Experimental results

Researchers measured NaBr and found that its Young's modulus is 29 GPa. Researchers measured C (Fd-3m, film, diamond, CVD diamond film) and found that its Young's modulus is 1050 GPa.